Experimental results

Experiments find that Pt0.861Cu0.139 (liquidus, 5 wt% Cu) has a melting point of 1745 °C.

Experiment gives K7.2Ho3.6(SO4)9 (congruent) a melting point of 1060 °C.

Experiment gives Ir3V (Pm-3m, L1_2) a melting point of 2100 °C.

Experiments find that Tb has a melting point of 1370 °C.

Experiment gives Fe2O3 (hexagonal) a melting point of 1539 °C.

Experiment gives Th a melting point of 1750 °C.

Experiments find that Al has a melting point of 654.5 °C.

Experiment gives Na3Zr4F19 (incongruent) a melting point of 536 °C.

Experiment gives Y3Al5O12 a melting point of 1970 °C.

Experiments find that NdS has a melting point of 2137 °C.

Experiment gives ErPO4 a melting point of 1896 °C.

Experiment gives BaI2 (Pnma, PbCl2 type) a melting point of 712 °C.

Experiment gives Hg (solid, at 1 atm) a melting point of -39 °C.

Experiments find that VO2F has a melting point of 300 °C.

Experiments find that LaNbO4 (scheelite, approximate) has a melting point of 1650 °C.

Experiments find that TaC (Fm-3m, rock-salt) has a melting point of 3983 °C.

Experiment gives Ba (cubic) a melting point of 727 °C.

Experiment gives H2S2 a melting point of -89.7 °C.

Experiment gives Mo (bcc) a melting point of 2619 °C.

Experiments find that Nb2Al has a melting point of 1871 °C.

Experiments find that PF(NCO)2 has a melting point of -55 °C.

Experiment gives UP2O7 a melting point of 1550 °C.

Experiments find that Li3Rb2BP4O14 (orthorhombic, congruent melting not proven) has a melting point of 694 °C.

Experiments find that Sb4Cl15F5 has a melting point of 79 °C.

Experiment gives BaCl2 (Fm-3m, CaF2 type) a melting point of 962 °C.

Experiments find that Se (hexagonal) has a melting point of 221 °C.

Experiments find that Li2SiO3 has a melting point of 1168 °C.

Experiment gives Er a melting point of 1520 °C.

Experiments find that Ni5Sb2 has a melting point of 1162 °C.

Experiments find that YbCl2 has a melting point of 721 °C.

Experiment gives VN a melting point of 2180 °C.

Experiment gives CdBi2S4 (incongruent) a melting point of 843 °C.